Measured properties

Si (at 500 nm, 300 K) | experimental | refractive index 4.25
CdTe (film, at 600 nm) | experimental | refractive index 3.3
(NH4)2O(B2O3)5(H2O)5 (at 589 nm, larderellite, single tabulated index) | experimental | refractive index 1.52
Na8K2(SO4)5 (at 589 nm, along c) | experimental | refractive index 1.49
Pb5(VO4)3Cl (at 436 nm, vanadinite, in the basal plane) | experimental | refractive index 2.628
Mn(ClO4)2(H2O)6 (at 589 nm) | experimental | refractive index 1.492
(NH4)2Mg(CrO4)2(H2O)6 (at 589 nm, monoclinic, greatest principal value) | experimental | refractive index 1.6531
Cu (at 400 nm, 298 K) | experimental | refractive index 1.18
BaAl2Si2O8(H2O) (at 589 nm, cymrite, hexagonal crystal) | experimental | refractive index 1.614
PbMoO4 (visible) | experimental | refractive index 2.3
Cd3V2(GeO4)3 (at 589 nm) | experimental | refractive index 2.048
H2O (at 7000 nm, ice, 180 K) | experimental | refractive index 1.23
KAl3Si3O10(OH)2 (at 589 nm, muscovite, greatest principal value) | experimental | refractive index 1.5993
NaAlSi3O8 (P-1, at 589 nm, low albite, natural, Ramona, least principal value) | experimental | refractive index 1.5286
Rb2Mg(SO4)2(H2O)6 (at 431 nm, least principal value) | experimental | refractive index 1.4759
Pb (at 800 nm) | experimental | refractive index 1.51